Reported measurements

RbCl (4s1/2, for Rb) | experimental | core-level binding energy 30.3 eV
NaI (3d3/2, for I) | experimental | core-level binding energy 633.1 eV
WO3 (film, 4f5/2, in 30 mol% MoO3/WO3 composite film, for W) | experimental | core-level binding energy 38.34 eV
V2O5 (2p3/2, for V) | experimental | core-level binding energy 517.7 eV
Eu (3p1/2, for Eu) | experimental | core-level binding energy 1614 eV
Si (Si 2s, p-type substrate under native oxide, for Si) | experimental | core-level binding energy 150.51 eV
Au (4d5/2, for Au) | experimental | core-level binding energy 334 eV
Ta2O5 (film, 4f7/2, ALD film, C 1s at 285 eV, for Ta) | experimental | core-level binding energy 26 eV
YBa2Cu3O7 (ceramic, 5p, upper line of pair, oxygen content not exactly stated, for Ba) | experimental | core-level binding energy 14 eV
MoO3 (powder, α, orthorhombic, 3d3/2, for Mo, 298 K) | experimental | core-level binding energy 235.99 eV
Ti2O3 (film, Ti 2p, weak peak, surface oxide on annealed B-implanted Ni-Ti alloy, for Ti) | experimental | core-level binding energy 456.9 eV
Ni0.495Sb0.505 (3d5/2, relative to Fermi level, for Sb) | experimental | core-level binding energy 527.87 eV